## Al2SiO4F2 (topaz, natural gem, from specific gravity)
Lab-measured results
density: 3.56 g/cm³

## LaBr3 (hexagonal, 298 K)
Lab-measured results
density: 5.1 g/cm³

## Ta (Im-3m, bcc, 293 K)
Lab-measured results
density: 16.7 g/cm³

## YBa2NbO6 (Fm-3m)
Lab-measured results
density: 6.11 g/cm³

## Bi2O3 (from fused basic nitrate)
Lab-measured results
density: 9.044 g/cm³

## NbN (Fm-3m, rock salt (B1))
Lab-measured results
density: 8.48 g/cm³

## Nb5Si3 (P63/mcm, hexagonal, stabilized by carbon, nitrogen and boron)
Lab-measured results
density: 7.05 g/cm³

## Ca2ZnSi2O7 (hardystonite, natural mineral, from specific gravity)
Lab-measured results
density: 3.4 g/cm³